Values from experiment

formula	bond length (measured) [Å]
KLi2AlSi4O10F2 (1M mica, mean of inner K-O bonds, for K-O)	3
Al4K12As8 (P-1, in infinite chains, for Al-As)	2.53
Rb2MnCl6 (Fm-3m, K2PtCl6 type, for Mn-Cl)	2.282
V7S8 (P3221, eliopoulosite, mean of V4 octahedron, natural crystal with minor Ni, Fe, for V-S)	2.417
Zn3(BO3)2 (C2/c, monoclinic, B(2)-O(6), for B-O)	1.374
Ca5Si6O17(H2O)5 (clinotobermorite, MDO2 polytype, average over silicate tetrahedra, refined structure, for Si-O)	1.622
BaVS3 (BaNiO3 type, metal-metal distance along chain of face-sharing octahedra, for V-V)	2.81
Ca3Si2O7 (P21/c, rankinite, average over CaO7 polyhedron, Ca2 site, for Ca-O)	2.464
WO3 (shortest of several distances, for W-O)	1.72
ZrP (Fm-3m, NaCl type, for Zr-P)	2.63
FeSb2 (Pnnm, marcasite/loellingite type, two of the six cation-anion bonds, for Fe-Sb, 298 K)	2.597
PdP2 (C2/c, PdP2 type, two of four bonds, for Pd-P, 298 K)	2.341